The energy gap in LuAG amounts to 7.0 eV.

The energy gap of Os₂Lu is 0 eV, as it is metallic.